Task: give the experimental result for MgCO3 (R-3c, G0_1 type).
Answer: unit cell a = 4.6 Å, c = 14.91 Å

Task: give the experimental result for Ti3P (P42/n, powder, ε1 type).
Answer: unit cell a = 9.956 Å, c = 4.988 Å

Task: give the experimental result for TcF6 (orthorhombic, 254 K).
Answer: unit cell a = 9.55 Å, b = 8.74 Å, c = 5.02 Å

Task: give the experimental result for Sr2FeWO6 (double perovskite).
Answer: unit cell a = 5.65 Å, c = 7.94 Å

Q: What unit cell has been measured for Mg3La (Fm-3m, BiF3 type)?
A: a = 7.494 Å.

Task: give the experimental result for YBa2Cu3O7 (orthorhombic Y-123, at low temperature).
Answer: unit cell a = 3.82 Å, b = 3.88 Å, c = 11.63 Å

Q: What unit cell has been measured for YBa2Cu3O6.91?
A: c = 11.64 Å.

Q: What unit cell has been measured for Pt3Zn2Cd4 (Fd-3m, powder, Ti2Ni type)?
A: a = 11.869 Å.

Task: give the experimental result for Ag4SnGe2S7 (monoclinic, 153 K).
Answer: unit cell a = 11.34 Å, b = 6.971 Å, c = 15.489 Å

Task: give the experimental result for Ca(Ho0.5Ta0.5)O3 (monoclinic).
Answer: unit cell a = 4.03 Å, b = 4.02 Å, c = 4.03 Å

Q: What unit cell has been measured for CaMgSiO4 (olivine, Pbnm setting, 298 K)?
A: a = 4.827 Å, b = 11.084 Å, c = 6.376 Å.

Q: What unit cell has been measured for H2O (ice, hexagonal)?
A: a = 4.498 Å, c = 7.338 Å.

Task: give the experimental result for PbGa6Te10 (rhombohedral).
Answer: unit cell c = 17.732 Å

Task: give the experimental result for Th (Fm-3m, fcc).
Answer: unit cell a = 5.077 Å

Q: What unit cell has been measured for K (bcc)?
A: a = 5.247 Å.

Q: What unit cell has been measured for ZrP (Fm-3m, α, NaCl type, may contain oxygen)?
A: a = 5.244 Å.